| composition | superconducting temperature [K], experimental |
|---|---|
| NbC0.75 (Fm-3m, NaCl type) | 1 |
| Mo (film, ion-beam sputtered with Ne) | 4.8 |